What is the forbidden gap of Mo3Pt? It has none, as it is a metal.

What is the forbidden gap of Mo3Al2C? It has none, as it is a metal.